Experimental results

[measured] Te (trigonal, in the basal plane, 298 K): thermal conductivity = 1.97 W/(m K)
[measured] Ti (α, 300 K): thermal conductivity = 21.9 W/(m K)